| composition | unit cell, lab-measured |
|---|---|
| Cu2Te (α_II (orthorhombic), metastable superstructure) | a = 7.5 Å, b = 4.3 Å |
| LiFePO4F (triclinic) | a = 5.3 Å |